Experimental results

- ZnS (P63mc, 6H): unit cell (lab-measured) a = 3.824 Å
- Ti (β, cubic): unit cell (lab-measured) a = 3.33 Å
- Ba2InSbO6 (cubic, simple perovskite subcell): unit cell (lab-measured) a = 4.13 Å
- Pb2Ag3Sb3S8 (diaphorite): unit cell (lab-measured) a = 15.849 Å
- Mg6Al2(OH)16CO3(H2O)4 (hydrotalcite): unit cell (lab-measured) a = 3.07 Å, c = 23.23 Å
- Rb2MnCl4 (I4/mmm, powder, K2NiF4 type): unit cell (lab-measured) c = 16.18 Å
- TiC (Fm-3m, rock-salt, 298 K): unit cell (lab-measured) a = 4.31 Å
- LiUF5 (I41/a, tetragonal): unit cell (lab-measured) a = 14.859 Å, c = 6.543 Å
- U2RhC2 (I4/mmm, filled MoSi2 type): unit cell (lab-measured) a = 3.464 Å
- MnEr4S7: unit cell (lab-measured) a = 12.54 Å, b = 3.76 Å, c = 11.44 Å
- NaCa2Al5Si5O20(H2O)6 (thomsonite): unit cell (lab-measured) a = 13.07 Å, b = 13.08 Å, c = 13.18 Å
- Mo (bcc, 298 K): unit cell (lab-measured) a = 3.148 Å
- Fe3Th (hexagonal): unit cell (lab-measured) c = 25.18 Å
- ZrAl3 (I4/mmm, D0_23 type): unit cell (lab-measured) a = 4.013 Å, c = 17.32 Å
- Sm3Ru4Ge13 (Pm-3n, Pr3Rh4Sn13 type): unit cell (lab-measured) a = 9.018 Å
- Ca2SiO4 (I4/mmm, powder, K2NiF4 type, synthesized at 22-26 GPa): unit cell (lab-measured) a = 3.564 Å, c = 11.66 Å
- Al2SiO5 (andalusite, 298 K): unit cell (lab-measured) a = 7.798 Å, b = 7.903 Å, c = 5.557 Å
- TiSi2 (orthorhombic): unit cell (lab-measured) a = 8.263 Å
- MgNa(PO3)3: unit cell (lab-measured) a = 14.304 Å, b = 14.183 Å, c = 14.231 Å
- Cu21.9Zn15.1Sn12.3S3.8Se46.9 (film, composition from EDS, minor secondary phases possible, 298 K): unit cell (lab-measured) a = 5.71 Å
- SmDy2S4 (I-43d, Th3P4 type): unit cell (lab-measured) a = 8.438 Å
- PbSO4 (anglesite, orthorhombic): unit cell (lab-measured) b = 8.482 Å
- Nd2.7Ho0.3Fe20.8Co6V2.2 (Nd3(Fe,Ti)29 type): unit cell (lab-measured) a = 10.556 Å, b = 8.514 Å, c = 9.685 Å
- NiSi (orthorhombic, MnP (B31) type): unit cell (lab-measured) a = 5.62 Å, b = 5.18 Å, c = 3.34 Å